Laboratory data

(Pb0.855Nd0.11)(Ti0.94Mn0.02In0.04)O3 (ceramic, perovskite, poled ceramic, perpendicular to poling axis, constant stress, in the basal plane, 298 K) by measurement -> static permittivity 318
SiO2 (amorphous, approximate, microwave) by measurement -> static permittivity 3.8